When GaN (Fe-related trap, for Fe) is measured, the defect level below the conduction band is 0.57 eV. Researchers measured Si (double donor, neutral charge state, substitutional, from electron emission and capture data, for S) and found that its defect level below the conduction band is 0.32 eV.